Reported measurements

Researchers measured Th and found that its density is 11.7 g/cm³.
Researchers measured Mn3(PO4)2(H2O)3 and found that its density is 3.102 g/cm³.
When CsInSnS4 (α, orthorhombic, calculated from X-ray cell) is measured, the density is 3.848 g/cm³.
Researchers measured Co3O4 (cubic, 298 K) and found that its density is 6.11 g/cm³.
Researchers measured (NH4)2GeF6 (P-3m1, trigonal) and found that its density is 2.564 g/cm³.
Researchers measured Np (orthorhombic P, 298 K) and found that its density is 20.5 g/cm³.
When Ca2Mg5Si8O22(OH)2 (tremolite, specific gravity of mineral) is measured, the density is 3 g/cm³.
When La3Sn1.25S7 (hexagonal, calculated from X-ray cell) is measured, the density is 4.775 g/cm³.
When LiAl(MoO4)2 (P-1, X-ray density) is measured, the density is 3.81 g/cm³.
Researchers measured Sb (trigonal, 298 K) and found that its density is 6.68 g/cm³.
When HgS (red) is measured, the density is 8.17 g/cm³.
Researchers measured Co (hcp) and found that its density is 8.7 g/cm³.
When HAu(NO3)4(H2O)3 (triclinic) is measured, the density is 2.84 g/cm³.
When PbSnS2 (Pnma, teallite, calculated from X-ray cell) is measured, the density is 6.567 g/cm³.
Researchers measured Al (cubic, 298 K) and found that its density is 2.697 g/cm³.
Researchers measured Mn3V2Ge3O12 (Ia-3d, garnet) and found that its density is 5.05 g/cm³.
Researchers measured Cs2PtCl6 (cubic) and found that its density is 4.197 g/cm³.
Researchers measured CuSe (P63/mmc, klockmannite, 298 K) and found that its density is 6.122 g/cm³.
When ErH3 (hexagonal) is measured, the density is 7.63 g/cm³.
Researchers measured Na (298 K) and found that its density is 0.96 g/cm³.
When Ag3AsS3 is measured, the density is 5.49 g/cm³.
When In (given as specific gravity) is measured, the density is 7.3 g/cm³.
Researchers measured Na4Sn2S6(H2O)14 (triclinic, calculated from X-ray cell) and found that its density is 1.945 g/cm³.
When BaTiO3 (described as isotropic) is measured, the density is 5.9 g/cm³.
When ZrSiO4 (zircon, blue and colorless gem variety) is measured, the density is 4.7 g/cm³.
When SiO2 (P42/mnm, stishovite, 298 K) is measured, the density is 4.28 g/cm³.
Researchers measured CdGa2S4 (tetragonal chalcopyrite type, directly measured) and found that its density is 3.94 g/cm³.
When Pb6Sb2Bi6Se18 (orthorhombic) is measured, the density is 7.41 g/cm³.
When Si3N4 (whisker) is measured, the density is 3.2 g/cm³.
When Cu (approximate value) is measured, the density is 8.9 g/cm³.
Researchers measured Be2SiO4 (phenakite) and found that its density is 2.9 g/cm³.
When CaAl4O7 (monoclinic) is measured, the density is 2.86 g/cm³.